Laboratory data

| compound | refractive index, lab-measured |
|---|---|
| RbMnCl3 (P63/mmc, at 546.1 nm, hexagonal, along c) | 1.7099 |
| HgO (at 589 nm, middle principal value) | 2.5 |
| KNa22(SO4)9(CO3)2Cl (at 589 nm, hanksite, in the basal plane) | 1.48 |
| Mn3Al2(SiO4)3 (at 671 nm, spessartine, natural mineral) | 1.805 |
| LaF3 (at 442 nm, in the basal plane, 300 K) | 1.615 |
| YbF3 (at 8000 nm) | 1.36 |
| KNbO3 (at 1500 nm, orthorhombic, middle principal value, 295 K) | 2.1992 |
| SrCO3 (at 589 nm, strontianite, middle principal value) | 1.666 |
| PbSO4 (Pnma, at 656.3 nm, anglesite, least principal value, 293 K) | 1.8707 |
| BaZnF4 (at 530 nm, along c) | 1.517 |
| Ca2Mn(AsO4)2(H2O)2 (at 589 nm, parabrandtite, least principal value) | 1.701 |
| HIO3 (at 500 nm, α, greatest principal value) | 2.0192 |